Reported measurements

| composition | extinction coefficient, lab-measured |
|---|---|
| Re (at 2000 nm, bulk) | 10.02 |
| Fe (at 124 nm) | 0.97 |
| Ag (film, at 500 nm) | 2.87 |
| YF3 (film, at 240 nm) | 0.0005 |